Q: What Vickers hardness has been measured for Cu9Al4 (polycrystal, γ, 49 N load)?
A: 5.5 GPa.

Task: give the experimental result for WC.
Answer: Vickers hardness 25 GPa

Task: give the experimental result for Ag (293 K).
Answer: Vickers hardness 0.25 GPa

Task: give the experimental result for ZrN.
Answer: Vickers hardness 16 GPa

Q: What Vickers hardness has been measured for TiC?
A: 27 GPa.

Task: give the experimental result for Ti55C45 (Fm-3m, ceramic, NaCl type, spark plasma sintered, 42 nm grains).
Answer: Vickers hardness 32 GPa

Task: give the experimental result for GaN.
Answer: Vickers hardness 15 GPa

Q: What Vickers hardness has been measured for BN (hexagonal, approximate, load 0.25-1.5 N)?
A: 2 GPa.

Q: What Vickers hardness has been measured for AlN?
A: 12 GPa.

Q: What Vickers hardness has been measured for Rh (99.6% pure, vacuum annealed 1.5 h at 1600 C, 1273 K)?
A: 0.51 GPa.

Q: What Vickers hardness has been measured for SiO2 (amorphous, fused silica)?
A: 5.3 GPa.

Q: What Vickers hardness has been measured for C (disordered, partially graphitized fullerene, hardest samples, from C60 heated under pressure, interplanar spacing 3.32 A)?
A: 38 GPa.